KAlSi2O6 (leucite, tetragonal) by measurement -> density 2.5 g/cm³
Cu0.581Ni0.419 (nominal Cu-40 wt% Ni) by measurement -> density 8.9 g/cm³
Bi2Se2Te (R-3m, tetradymite structure, from X-ray cell) by measurement -> density 7.94 g/cm³
Pu (ε, 763 K) by measurement -> density 16.51 g/cm³
Bi2S3 (bismuthinite, specific gravity of mineral) by measurement -> density 6.8 g/cm³
BaFe3(AsO4)2(OH)5(H2O) (dussertite) by measurement -> density 3.75 g/cm³
KAlSi3O8 (microcline) by measurement -> density 2.6 g/cm³
Mg3TeO6 (rhombohedral Mg3TeO6 type) by measurement -> density 4.47 g/cm³
CuNdPbS3 (experimental density) by measurement -> density 5.9 g/cm³
La (given as specific gravity) by measurement -> density 6.15 g/cm³
Sr(ClO2)2 (298 K) by measurement -> density 3.23 g/cm³
Re7B3 (hexagonal, theoretical density from lattice) by measurement -> density 18.63 g/cm³
HfC (Fm-3m, rocksalt, 298 K) by measurement -> density 12.3 g/cm³
BaCO3 (Pnma, witherite, from specific gravity) by measurement -> density 4.29 g/cm³
HoBr3 by measurement -> density 4.86 g/cm³
Al2O3 (R-3c, corundum, ruby, about 0.05 wt% Cr-doped) by measurement -> density 3.98 g/cm³
CsCr(SO4)2(H2O)12 (alum) by measurement -> density 2.04 g/cm³
SiO2 (α-quartz (high-temperature, hexagonal), 843 K) by measurement -> density 2.533 g/cm³
Pt0.9493Ir0.0507 by measurement -> density 21.5 g/cm³
K2S2 by measurement -> density 1.97 g/cm³
Ti0.25Fe0.75OF (P42/mnm, rutile, X-ray density) by measurement -> density 4.46 g/cm³
Mg8.42Fe0.56(SiO4)4F1.04(OH)0.93 (P21/c, clinohumite, from X-ray cell) by measurement -> density 3.259 g/cm³
SiO2 (low tridymite (orthorhombic, called γ in source)) by measurement -> density 2.27 g/cm³
LiF (NaCl type) by measurement -> density 2.64 g/cm³